Values from experiment

## Rb (Im-3m, bcc, for Rb-Rb, 77 K)
Lab-measured results
bond length: 4.86 Å

## K0.6CoO2 (P63/mmc, P2, for Co-O)
Lab-measured results
bond length: 1.902 Å

## BaSn0.65Pb2.35 (R-3m, BaPb3 type, shortest distance, mixed Sn/Pb site, for (Sn,Pb)-(Sn,Pb))
Lab-measured results
bond length: 3.142 Å

## LaMnO3 (Pnma, perovskite, average over Jahn-Teller distorted octahedron, for Mn-O)
Lab-measured results
bond length: 2.018 Å

## Na2Cu(CO3)2(H2O)3 (P21/c, oxygen not coordinated, for C-O)
Lab-measured results
bond length: 1.263 Å

## Mg28Ge10O48 (Pbam, Ge(1)-O(7), octahedral Ge, for Ge-O)
Lab-measured results
bond length: 1.899 Å

## MgZn2 (P63/mmc, MgZn2 type (C14), for Mg-Zn)
Lab-measured results
bond length: 3.062 Å

## LiI (for Li-I)
Lab-measured results
bond length: 3.01 Å

## PbS (for Pb-S)
Lab-measured results
bond length: 2.9 Å

## Mg2P2O7 (α, mean over all PO4 tetrahedra, for P-O)
Lab-measured results
bond length: 1.535 Å

## Pr (Fm-3m, fcc, for Pr-Pr)
Lab-measured results
bond length: 3.64 Å

## CuAlSe2 (I-42d, chalcopyrite, for Cu-Se)
Lab-measured results
bond length: 2.471 Å